Values from experiment

In the laboratory, Tl (at STP) shows a density of 11.85 g/cm³.
According to lab measurements, MnWO4 (P2/c, hübnerite) has a density of 7.2 g/cm³.
According to lab measurements, AlO(OH) (Pnma, diaspore, calculated from unit cell) has a density of 3.37 g/cm³.
In the laboratory, Fe0.512Ni0.488 (50Ni-Fe wt%) shows a density of 8.25 g/cm³.
In the laboratory, HfSi2 (orthorhombic, theoretical density from lattice) shows a density of 8.03 g/cm³.
In the laboratory, Fe (293 K) shows a density of 7.866 g/cm³.
In the laboratory, Na3Ca(Si3Al3)O12S (lazurite) shows a density of 2.4 g/cm³.
In the laboratory, CdSe shows a density of 5.68 g/cm³.
In the laboratory, Ta (293 K) shows a density of 16.67 g/cm³.
According to lab measurements, N2H6(ClO4)2 (solid, given as specific gravity) has a density of 2.2 g/cm³.
According to lab measurements, ScB2 has a density of 3.667 g/cm³.
In the laboratory, NOBF4 (rhombic, 298 K) shows a density of 2.185 g/cm³.
In the laboratory, SiAs2 shows a density of 4.3 g/cm³.
According to lab measurements, Cr7C3 has a density of 6.85 g/cm³.
In the laboratory, PbO2 (P42/mnm, plattnerite (tetragonal, C4)) shows a density of 9.643 g/cm³.
According to lab measurements, ZrSiO4 (I41/amd, zircon, from X-ray cell) has a density of 4.668 g/cm³.